Reported measurements

Researchers measured La1.88Sr0.12CuO4 and found that its superconducting temperature is 37 K.
When Bi2Sr2CaCu2O8 (Bi-2212, optimally doped) is measured, the superconducting temperature is 95 K.